Experimental results

Researchers measured TiN (cubic, load 50-1000 g) and found that its Vickers hardness is 2400 kgf/mm². When Mo0.25V0.25Ti1.5Zr0.5Nb0.75 (bcc) is measured, the Vickers hardness is 354.8 kgf/mm². Researchers measured Cu6Sn5 (P63/mmc, NiAs type, HV0.005) and found that its Vickers hardness is 539 kgf/mm². Researchers measured TiN (film, PVD hard coating) and found that its Vickers hardness is 2400 kgf/mm². Researchers measured Fe7S8 (pyrrhotite, isotropic sections) and found that its Vickers hardness is 303 kgf/mm². When Si3N4 (ceramic, commercial dense grade N600A) is measured, the Vickers hardness is 1400 kgf/mm². Researchers measured Pt0.888Ti0.112 (solution treated at 1000 C) and found that its Vickers hardness is 230 kgf/mm². When Al2O3 (ceramic) is measured, the Vickers hardness is 1880 kgf/mm².